{"formula": "Si (double acceptor, (-/--), for divacancy)", "source": "experimental", "defect level below the conduction band [eV]": 0.23}
{"formula": "Si (electron trap, electron-irradiated n-type Si, for NiVO complex)", "source": "experimental", "defect level below the conduction band [eV]": 0.365}
{"formula": "InP (electron trap, seen after electrothermal stress, for O)", "source": "experimental", "defect level below the conduction band [eV]": 0.54}
{"formula": "Si (donor (0/+), E75 level, tentative assignment, DLTS activation energy, for COH complex)", "source": "experimental", "defect level below the conduction band [eV]": 0.13}
{"formula": "Ge (donor, (0/+), M2/M3 centres, for self-interstitial)", "source": "experimental", "defect level below the conduction band [eV]": 0.12}
{"formula": "Si (double donor, +/0, for selenium pair Se2)", "source": "experimental", "defect level below the conduction band [eV]": 0.2064}
{"formula": "Si (double donor, deeper of two levels, heat-treated Czochralski silicon, for oxygen thermal donor)", "source": "experimental", "defect level below the conduction band [eV]": 0.15}
{"formula": "Ge (donor, for P, 50 to 200 K)", "source": "experimental", "defect level below the conduction band [eV]": 0.012}
{"formula": "GaAs (film, apparent thermal activation energy, electron trap, undoped MOCVD layer, for EL2 (As antisite complex))", "source": "experimental", "defect level below the conduction band [eV]": 0.8}
{"formula": "Si (lowest acceptor level, for Au)", "source": "experimental", "defect level below the conduction band [eV]": 0.54}
{"formula": "ZnO (E2 level, tentative assignment, iron-related, for Fe)", "source": "experimental", "defect level below the conduction band [eV]": 0.19}
{"formula": "Si (electron trap, electron-irradiated n-type, one of two divacancy levels, for divacancy)", "source": "experimental", "defect level below the conduction band [eV]": 0.23}
{"formula": "Si (electron trap in irradiated highly B-doped Si, for B interstitial)", "source": "experimental", "defect level below the conduction band [eV]": 0.45}
{"formula": "CaS (2+ ground state, optical photoionization threshold, for Eu)", "source": "experimental", "defect level below the conduction band [eV]": 2.3}
{"formula": "InP (electron trap, for Fe)", "source": "experimental", "defect level below the conduction band [eV]": 0.56}
{"formula": "ZnO (donor, first ionization, for Zn interstitial)", "source": "experimental", "defect level below the conduction band [eV]": 0.04}